Values from experiment

- Cu (Fm-3m, fcc): mean surface energy (lab-measured) 1.75 J/m²
- Fe (δ, 1723 K): mean surface energy (lab-measured) 2.22 J/m²
- Zn (669 K): mean surface energy (lab-measured) 0.868 J/m²
- Au (at the melting point): mean surface energy (lab-measured) 1.39 J/m²
- MgO (powder, internal surface energy (enthalpy), not free energy, 298 K): mean surface energy (lab-measured) 1.04 J/m²
- SiO2 (quartz): mean surface energy (lab-measured) 0.325 J/m²
- KCl (surface enthalpy): mean surface energy (lab-measured) 0.252 J/m²
- V: mean surface energy (lab-measured) 2.5 J/m²
- Al2O3: mean surface energy (lab-measured) 1.12 J/m²
- NaCl (powder, surface enthalpy, not free energy): mean surface energy (lab-measured) 0.305 J/m²
- UO2: mean surface energy (lab-measured) 0.74 J/m²
- Cr (bcc, value for 0 K, 0 K): mean surface energy (lab-measured) 2.32 J/m²
- CaCO3: mean surface energy (lab-measured) 0.23 J/m²
- Nb (2410 to 2530 K): mean surface energy (lab-measured) 2.21 J/m²
- Pb (Fm-3m, fcc): mean surface energy (lab-measured) 0.56 J/m²
- Fe (γ, in argon, 1653 K): mean surface energy (lab-measured) 2.17 J/m²
- Pt (at high temperature, in vacuum or inert gas): mean surface energy (lab-measured) 2.1 J/m²
- Fe (just below melting point, approximate): mean surface energy (lab-measured) 1.8 J/m²
- TiO2 (P42/mnm, rutile, surface enthalpy, from enthalpy versus surface area of nanocrystalline samples, preliminary): mean surface energy (lab-measured) 2.2 J/m²
- Ti (high temperature, printed temperature unit doubtful): mean surface energy (lab-measured) 1.7 J/m²
- Au (near melting point): mean surface energy (lab-measured) 1.41 J/m²
- Sn (at high temperature): mean surface energy (lab-measured) 0.685 J/m²
- Al2O3 (α (corundum), surface enthalpy, average over faces): mean surface energy (lab-measured) 2.64 J/m²
- TiO2 (P42/mnm, rutile, anhydrous surface): mean surface energy (lab-measured) 2.2 J/m²